[measured] Th: bulk modulus = 57.8 GPa
[measured] ZnFe2O4 (Fd-3m, franklinite, isothermal, third-order Birch-Murnaghan, K' = 4.6): bulk modulus = 178 GPa
[measured] CaMgSi2O6 (pyroxene, isothermal, 300 K): bulk modulus = 111.8 GPa
[measured] K (isothermal, 273 K): bulk modulus = 3.133 GPa
[measured] Dy (measurement temperature between 1 and 300 K): bulk modulus = 38.4 GPa
[measured] Sn: bulk modulus = 52.44 GPa
[measured] Zn (P63/mmc, hcp): bulk modulus = 59.83 GPa
[measured] InTe (8-coordinate, high-pressure phase): bulk modulus = 90.2 GPa
[measured] AlN (wurtzite): bulk modulus = 208 GPa
[measured] KI (Fm-3m, rocksalt, isothermal, from compiled compressibilities, 298 K): bulk modulus = 11.7 GPa
[measured] CsAl(SeO4)2(H2O)12 (alum, from single-crystal elastic constants, 298 K): bulk modulus = 16.5 GPa
[measured] Sb2S3: bulk modulus = 26.9 GPa
[measured] SrCO3 (strontianite): bulk modulus = 58 GPa
[measured] Cs: bulk modulus = 2.1 GPa
[measured] Ni2SiO4 (Fd-3m, powder, spinel, isothermal, Birch-Murnaghan fit, 298 K): bulk modulus = 214 GPa
[measured] As2S3 (amorphous): bulk modulus = 13 GPa
[measured] Mg0.8Fe0.2O (magnesiowüstite, adiabatic): bulk modulus = 166 GPa
[measured] YSb: bulk modulus = 58 GPa
[measured] PbS: bulk modulus = 52.9 GPa
[measured] ReO3 (isothermal, linear PV fit): bulk modulus = 200 GPa
[measured] CsBr (cubic, from single-crystal elastic constants, 295 K): bulk modulus = 16.3 GPa
[measured] Al (298 K): bulk modulus = 76.5 GPa
[measured] YBa2Cu3O6.93 (refit of lattice parameters up to 0.578 GPa, with B' = 28): bulk modulus = 115 GPa
[measured] Rb (Im-3m, bcc): bulk modulus = 2.3 GPa